Values from experiment

As measured, NaSiPrO4 (at 589 nm, along c) is found to have a refractive index of 1.861.